Reported measurements

Fe0.47Rh0.53 (Pm-3m, powder, CsCl type) by measurement -> magnetic order antiferromagnetic
La0.67Ba0.22Sr0.11MnO3 (5 K) by measurement -> magnetic order ferromagnetic
GdRh2 (Fd-3m, powder, cubic Laves phase) by measurement -> magnetic order ferromagnetic
Ni(Cr0.60Fe0.40)2O4 (Fd-3m, polycrystal, cubic spinel) by measurement -> magnetic order ferrimagnetic
NiO (AF2 structure) by measurement -> magnetic order antiferromagnetic
Ba2YOsO6 (Fm-3m, double perovskite) by measurement -> magnetic order antiferromagnetic
Fe (film, fcc (γ), 18 Å film on Cu(001)) by measurement -> magnetic order antiferromagnetic
UB2C (R-3m, β, ThB2C type) by measurement -> magnetic order ferromagnetic
GdCuSi by measurement -> magnetic order ferromagnetic
CsCoCl3(H2O)2 by measurement -> magnetic order antiferromagnetic
LaCrAsO (P4/nmm, ZrCuSiAs type, checkerboard type) by measurement -> magnetic order antiferromagnetic
In1.74Fe0.26O3 (R-3c, film, corundum, on sapphire with alpha-Fe2O3 buffer layer, 5 K) by measurement -> magnetic order ferromagnetic
GdAu (Pm-3m, CsCl) by measurement -> magnetic order antiferromagnetic
YCo3CuB by measurement -> magnetic order ferromagnetic
FeTiO3 (ilmenite) by measurement -> magnetic order antiferromagnetic
EuF2 (Fm-3m, fluorite) by measurement -> magnetic order antiferromagnetic